Values from experiment

## RbO2
Measured results
heat of fusion: 17.2 kJ/mol

## Al (fcc)
Measured results
heat of fusion: 10.71 kJ/mol

## CdF2 (cubic)
Measured results
heat of fusion: 22.594 kJ/mol

## SnBr4
Measured results
heat of fusion: 11.92 kJ/mol